LiNbO3 (at 632.8 nm, r13, unclamped, 373 K) by measurement -> Pockels coefficient 10 pm/V
SiO2 (quartz, r11, unclamped, 409-605 nm) by measurement -> Pockels coefficient -0.47 pm/V
KNbO3 (at 633 nm, orthorhombic, r13, at 1 kHz, 298 K) by measurement -> Pockels coefficient 28 pm/V
LiNbO3 (at 633 nm, trigonal 3m, r51, clamped (high frequency)) by measurement -> Pockels coefficient 28 pm/V
LiNbO3 (at 633 nm, r42) by measurement -> Pockels coefficient 32.6 pm/V
SiO2 (at 633 nm, α-quartz, r11, low frequency 10 kHz, 293 K) by measurement -> Pockels coefficient 0.48 pm/V
LiNbO3 (at 633 nm, r22, high frequency (50-86 MHz), magnitude) by measurement -> Pockels coefficient 3.4 pm/V
KH2PO4 (at 633 nm, paraelectric, r63, clamped, 298 K) by measurement -> Pockels coefficient 8.8 pm/V
LiIO3 (at 633 nm, hexagonal, r41) by measurement -> Pockels coefficient 1.4 pm/V
KH2PO4 (at 546 nm, tetragonal (-42m), r63, unclamped) by measurement -> Pockels coefficient -10.3 pm/V
ZnS (at 633 nm, zincblende, r41, unclamped) by measurement -> Pockels coefficient -1.9 pm/V
SiO2 (at 630 nm, point group 32, r41) by measurement -> Pockels coefficient 0.2 pm/V
Sn2P2S6 (at 633 nm, monoclinic, r111, clamped, 298 K) by measurement -> Pockels coefficient 50 pm/V
GaAs (at 10600 nm, r41, low frequency) by measurement -> Pockels coefficient 1.51 pm/V
ZnGeP2 (I-42d, chalcopyrite, r14) by measurement -> Pockels coefficient 1.58 pm/V
ZnO (P63mc, at 630 nm, wurtzite, r13, clamped, magnitude; sign opposite to r33) by measurement -> Pockels coefficient 1.4 pm/V